compound, source, density [g/cm³]
ZnSnSb2 (298 K), measured, 5.7
"Er2Si2O7 (powder, type C (monoclinic))", measured, 5.8
Li3AlAs2 (orthorhombic), measured, 3
"Mg2.11Al0.31Fe0.53Ti0.05Sb0.01BO5 (Pbam, ludwigite, X-ray density)", measured, 3.6
"Cu5FeS4 (P-421c, low-bornite, tetragonal, 298 K)", measured, 5.1
Hf (contains up to 1 wt% Zr), measured, 13
"SiO2 (amorphous, 300 K)", measured, 2.3
"TeO2 (P41212, α (paratellurite))", measured, 6
"P4S7 (monoclinic, 298 K)", measured, 2.2
NbC (face-centred cubic), measured, 7.8
"Pd9Te4 (P21/c, telluropalladinite, calculated from cell)", measured, 11
"Ag3Sb (Pmm2, dyscrasite, calculated from X-ray cell)", measured, 9.8
"Cs2ZnSn3S8 (β, cubic, calculated from X-ray cell)", measured, 3.8
"Ca3Be2Si3O10(OH)2 (P42/n, aminoffite, calculated from cell)", measured, 2.9
"ThB4 (tetragonal, theoretical (X-ray) density)", measured, 8.4
K (293 K), measured, 0.86
"SrSO4 (Pnma, celestine, measured specific gravity)", measured, 4
"ZnAl2(PO4)2(OH)2(H2O)3 (kleemanite, calculated from X-ray cell)", measured, 2.8
"ZnO (P63mc, zincite, X-ray density from cell volume)", measured, 5.7
"AsS (realgar, specific gravity)", measured, 3.6
"Cs2Ga6Ge3Te14 (trigonal, calculated from lattice parameters)", measured, 5.3
Re3B, measured, 20
"NaMgF3 (neighborite, orthorhombic, 291 K)", measured, 3.1
"Be (P63/mmc, hcp)", measured, 1.9
"Pu (monoclinic, 298 K)", measured, 20
KIO4, measured, 3.6
"Zr (Im-3m, β, bcc, 1140 K)", measured, 6.4
"Ba0.5Al3(SO4)2(OH)6 (R-3m, walthierite)", measured, 3
Cr2S3, measured, 3.8
Na2B4O7(H2O)10 (monoclinic), measured, 1.7
Ca2Al2SiO7(H2O)8 (strätlingite), measured, 1.9
"Fe(UO2)2(PO4)2(H2O)8 (P21/m, bassetite, from X-ray cell)", measured, 3.7